Values from experiment

Q: What diffusion prefactor D0 has been measured for Zn (hcp, for Zn, in the basal plane, 513 to 691 K)?
A: 0.18 cm²/s.

Task: give the experimental result for Pr (polycrystal, β, for Ag, 1073 to 1173 K).
Answer: diffusion prefactor D0 0.032 cm²/s

Q: What diffusion prefactor D0 has been measured for Nb (Im-3m, bcc, for N)?
A: 0.0086 cm²/s.

Task: give the experimental result for Si (substitutional diffusion, intrinsic, for As).
Answer: diffusion prefactor D0 0.066 cm²/s